composition & method & static permittivity \\
\hline
CaNdAlO4 (tetragonal, microwave frequencies) & experiment & 20 \\
Ca2TbNbO6 (ceramic, microwave frequency) & experiment & 27 \\